Values from experiment

KMg3AlSi3O10F2 (synthetic mica) was studied experimentally, and its static permittivity equals 6. CaAl0.5Nb0.5O3 was studied experimentally, and its static permittivity equals 23. CsH3(SeO3)2 (tensor component 11, at 100 kHz, 273 K) was studied experimentally, and its static permittivity equals 80. As measured, LiF (static field, 298 K) is found to have a static permittivity of 9.3. KH2AsO4 (unclamped, in the basal plane) was studied experimentally, and its static permittivity equals 54. BaTiO3 (ceramic, doped with 2.5 mol% CeO2, air-fired, approximate, 298 K) was studied experimentally, and its static permittivity equals 3500. As measured, Al2O3 (R-3c, corundum (α), at 8.5 GHz, in the basal plane) is found to have a static permittivity of 9.4. As measured, Pb0.4Ca0.6(MgNb2)0.33Sn0.01O3 (ceramic, at microwave frequency) is found to have a static permittivity of 65. As measured, Gd2O3 (film, epitaxial on GaN) is found to have a static permittivity of 9. As measured, InAs (sphalerite) is found to have a static permittivity of 15. As measured, Pb0.988(Ti0.48Zr0.52)0.976Nb0.024O3 (ceramic, tetragonal perovskite, clamped, parallel to poling axis) is found to have a static permittivity of 830. As measured, PbCO3 (cerussite, at 75 cm wavelength, along b) is found to have a static permittivity of 23. As measured, BN (ceramic, hexagonal, hot-pressed, at 10 MHz, field parallel to pressing direction, 673 K) is found to have a static permittivity of 4.3. As measured, ZrTiO4 (ceramic) is found to have a static permittivity of 39. As measured, InP (F-43m, zincblende, 77 K) is found to have a static permittivity of 12. GaAs (at 70 GHz, 298 K) was studied experimentally, and its static permittivity equals 13. Pb0.75Ca0.25Li0.25Nb0.75O3 (ceramic, microwave frequency) was studied experimentally, and its static permittivity equals 93. As measured, Al2O3 (ceramic, α, at 1 kHz, 99.5% pure, bulk density 3.87 g/cm3, 298 K) is found to have a static permittivity of 9.8. As measured, CdSe (P63mc, wurtzite, 300 K) is found to have a static permittivity of 10. As measured, Ba0.4Sr0.6TiO3 (film, 34 nm thick film on RuO2) is found to have a static permittivity of 200. Ca0.4Li0.3Nd0.3TiO3 (ceramic, at microwave (GHz) frequency) was studied experimentally, and its static permittivity equals 113. Bi0.67Ba0.33Fe0.67Ti0.33O3 (at 1 kHz, undoped) was studied experimentally, and its static permittivity equals 795. Nd0.52Ca0.48Co0.26Ti0.74O3 (ceramic, at microwave frequency) was studied experimentally, and its static permittivity equals 43. As measured, CdS (hexagonal (6mm), unclamped, along c) is found to have a static permittivity of 10. As measured, Bi0.5Na0.5TiO3 (film, thin film on Pt/Ti/SiO2/Si, 298 K) is found to have a static permittivity of 277. NaCN (at 0.1 MHz, 293 K) was studied experimentally, and its static permittivity equals 7.5. LiF (at 100 Hz-10 MHz, 298 K) was studied experimentally, and its static permittivity equals 9. Mg1.96Fe0.04SiO4 (Pnma, olivine) was studied experimentally, and its static permittivity equals 6.8. Ca3SnSi2O9 (ceramic, microwave frequency) was studied experimentally, and its static permittivity equals 8.4. As measured, Pb0.8Sr0.2(Zr0.53Ti0.47)O3 (ceramic, eps33 at constant stress, poled ceramic, 298 K) is found to have a static permittivity of 1260. S (slowly varying field, along a) was studied experimentally, and its static permittivity equals 3.8. As measured, BaTiO3 (approximate value, 298 K) is found to have a static permittivity of 2000.